[lab-measured] Ca2AlFeO5 (powder, brownmillerite, site 2 (smaller field), for Fe, 77 K): hyperfine field = 45.11 T
[lab-measured] Fe2.625Cr0.375Al0.5Si0.5 (Fe with 7 Fe nearest neighbours (disorder component), for Fe, 298 K): hyperfine field = 23.13 T
[lab-measured] Fe4N (γ', site II (2 N neighbours), cube-face normal perpendicular to magnetization, for Fe): hyperfine field = 23.6 T
[lab-measured] Fe3O4 (Fe2+ site, for Fe): hyperfine field = 45 T
[lab-measured] Fe (vacancy-associated 57Co/57Fe probe, after neutron irradiation at 30 K, for Fe): hyperfine field = 35 T
[lab-measured] Fe3P (powder, tetragonal, subspectrum SS4, ball-milled nanocrystalline multiphase powder, for Fe): hyperfine field = 27.5 T
[lab-measured] PrCo4B (6i site, first of two split lines, for Co, 4.2 K): hyperfine field = 7.5 T
[lab-measured] Fe (Im-3m, powder, α, main phase in reduced particles, for Fe, 298 K): hyperfine field = 32.94 T
[lab-measured] Fe7S8 (monoclinic pyrrhotite, sextet 4 of 4, for Fe, 80 K): hyperfine field = 34.5 T
[lab-measured] Tb3Fe26Cr3 (polycrystal, average over Fe sites, for Fe, 4.2 K): hyperfine field = 24.2 T
[lab-measured] Fe5HO8(H2O)4 (powder, ferrihydrite, average field, poorly crystallized synthetic sample, for Fe, 20 K): hyperfine field = 45 T
[lab-measured] Fe3O4 (Fd-3m, powder, magnetite, site B, possibly non-stoichiometric, in multiphase particles, for Fe, 298 K): hyperfine field = 45.8 T
[lab-measured] YBaFe2O5 (charge-ordered, Fe3+ site, approximate value, for Fe): hyperfine field = 50 T
[lab-measured] FeO(OH) (feroxyhyte, one of two components, for Fe, 4.2 K): hyperfine field = 50.8 T
[lab-measured] Fe3O4 (magnetite, Fe site with isomer shift 0.65 mm/s, for Fe, 300 K): hyperfine field = 46 T
[lab-measured] Fe0.947Cr0.053H0.90 (9R-type metal lattice, c sites, Fe with no nearest or next-nearest Cr neighbours, for Fe, 4.2 K): hyperfine field = 29.1 T
[lab-measured] Gd(Fe0.83Al0.17)12 (I4/mmm, ThMn12 type, subspectrum II, tentatively 8f site, annealed, for Fe, 298 K): hyperfine field = 18.8 T
[lab-measured] Fe3O4 (magnetite, octahedral B site, bulk, approximate, for Fe): hyperfine field = 46 T
[lab-measured] CeCo4B (2c site, for Co, 1.5 K): hyperfine field = 8.32 T
[lab-measured] GdCoSi (dilute Sn impurity probe, field negative in sign, for Sn, 77 K): hyperfine field = 27.6 T
[lab-measured] Fe (for Fe, 4 K): hyperfine field = 33.3 T
[lab-measured] BaCr2Fe10O19 (P63/mmc, magnetoplumbite, 12k site, for Fe, 298 K): hyperfine field = 40.6 T
[lab-measured] GdFe10.5V1.5 (I4/mmm, ThMn12 type, average over Fe sites, for Fe, 4.2 K): hyperfine field = 25.9 T
[lab-measured] GdCo4B (1b site, for Gd, 4.2 K): hyperfine field = 14.2 T
[lab-measured] (Fe0.8Ni0.2)4N (Pm-3m, powder, γ' perovskite-type, FeII site, for Fe, 4.2 K): hyperfine field = 24.8 T
[lab-measured] CuFeS2 (I-42d, powder, chalcopyrite, for Fe, 298 K): hyperfine field = 35.2 T
[lab-measured] Fe0.25NbS2 (for Fe): hyperfine field = 17.7 T
[lab-measured] BaFe2As2 (As site, antiferromagnetic state, for As): hyperfine field = 1.5 T
[lab-measured] Yb2Cu2O5 (powder, average of two Yb sites, for Yb, 2 K): hyperfine field = 135 T
[lab-measured] Gd2Fe14B (16k1 site, for Fe, 4.2 K): hyperfine field = 34.1 T
[lab-measured] Gd3Fe5O12 (Ia-3d, garnet, octahedral a2 site, for Fe, 80 K): hyperfine field = 54.5 T
[lab-measured] Fe2O3 (R-3c, powder, hematite (α), in Fe2(SO4)3 decomposition product, 600 °C for 30 min, for Fe, 298 K): hyperfine field = 50.8 T